Cu2FeSnS4
Band gap: 1.5 eV

CuScO2
Band gap: 3.5 eV